Laboratory data

Measurements on Si (for As) yield a diffusion prefactor D0 of 0.38 cm²/s.
By experiment, one obtains for Mo (vacuum anneal, for Co, 2123 to 2623 K) a diffusion prefactor D0 of 18 cm²/s.
Measurements on Li (polycrystal, for In, 353 to 448 K) yield a diffusion prefactor D0 of 0.39 cm²/s.
Measurements on Fe0.88Zn0.12 (interdiffusion, for Zn, 1068 to 1169 K) yield a diffusion prefactor D0 of 2 cm²/s.